{"formula": "Cd (P63/mmc, hcp, adiabatic, 300 K)", "source": "measured", "elastic constant C11 [GPa]": 114.5}
{"formula": "NaBr", "source": "measured", "elastic constant C11 [GPa]": 41.1}